- Ge (for Zn): defect level above the valence band (measured) 0.09 eV